formula, source, elastic constant C11 [GPa]
"Ti0.47V0.53 (Im-3m, β (bcc))", measured, 167.6
"V3Si (Pm-3n, A15, 298 K)", measured, 287.3
"Bi12SiO20 (I23, cubic)", measured, 128
"FeS2 (pyrite, 298 K)", measured, 361
Ga, measured, 101.6
KF, measured, 65.8
"Mo (Im-3m, bcc, 1173 K)", measured, 410
Ag0.9647Zn0.0353 (298 K), measured, 123
KBr, measured, 33
Pb0.9823Tl0.0177 (296 K), measured, 49.33
"Cd (P63/mmc, hcp, adiabatic, 300 K)", measured, 114.5
TlBr0.6I0.4 (298 K), measured, 36